Laboratory data

As measured, C (Fd-3m, diamond, from specific heat at higher temperatures, calorimetric) is found to have a Debye temperature of 1840 K.
V2AlC (211 MAX phase, elastic) was studied experimentally, and its Debye temperature equals 696 K.
As measured, Sn (elastic) is found to have a Debye temperature of 183 K.
As measured, NaCl (Fm-3m, halite, from room-temperature elastic data, elastic, 298 K) is found to have a Debye temperature of 306 K.
La2Te3 (I-43d, Th3P4-defect structure) was studied experimentally, and its Debye temperature equals 190 K.
As measured, Na (Debye fit to heat capacity where Cv is about half the Dulong-Petit value, calorimetric) is found to have a Debye temperature of 150 K.
Y2O3 was studied experimentally, and its Debye temperature equals 465 K.
LuNiAl (calorimetric) was studied experimentally, and its Debye temperature equals 247 K.
As measured, SrF2 (Fm-3m, fluorite, Hill average of single-crystal constants, elastic, 298 K) is found to have a Debye temperature of 375 K.
Ta (zero-temperature value, extrapolated from 4 K, elastic) was studied experimentally, and its Debye temperature equals 264 K.
As measured, ReSi (P213, FeSi type, extrapolated to 0 K, calorimetric) is found to have a Debye temperature of 420 K.
Cu (value at absolute zero) was studied experimentally, and its Debye temperature equals 342 K.
K (from specific heat near T = half the Debye temperature, calorimetric) was studied experimentally, and its Debye temperature equals 100 K.
As measured, MgO (from liquid-helium-range heat capacity, calorimetric) is found to have a Debye temperature of 946 K.
InSb (ZnS type) was studied experimentally, and its Debye temperature equals 228 K.
K (Im-3m, bcc) was studied experimentally, and its Debye temperature equals 89 K.